| Compound | Band gap (eV) |
|---|---|
| CuN3 | 4.17 |
| Bi2O2NCN | 1.8 |